formula	refractive index (measured)
Cs2Cd(SO4)2(H2O)6 (at 434 nm, monoclinic, least principal value)	1.5081
KAlSi3O8 (at 589 nm, sanidine, least principal value)	1.518
GaP (at 540 nm, cubic, -43m)	3.45
KHo(SO4)2(H2O) (P21/c, at 488 nm, least principal value, 298 K)	1.554
Na4P2O7(H2O)10 (at 589 nm, least principal value, 298 K)	1.45
Mg(NO3)2(H2O)6 (at 589 nm, middle principal value)	1.506
Na(NH4)H(PO4)(H2O)4 (at 589 nm, triclinic, least principal value)	1.439
Fe4(PO4)3(OH)3(H2O)12 (at 589 nm, cacoxenite, Tonopah natural mineral, along c)	1.656
VO2 (at 1550 nm, metallic phase, above transition)	2.03
Mn2P2O7 (at 589 nm, monoclinic, middle principal value)	1.704
CaAl2Si3O10(H2O)3 (at 589 nm, scolecite, least principal value)	1.51
Zn3(PO4)2(H2O)4 (α-hopeite)	1.572
MoS2 (at 852 nm, in the basal plane)	4.336
CdS (greenockite)	2.5
KNbO3 (at 1060 nm, orthorhombic perovskite, along c)	2.1196
MgCO3(H2O)5 (at 589 nm, lansfordite, natural crystals from Cogne, middle principal value)	1.469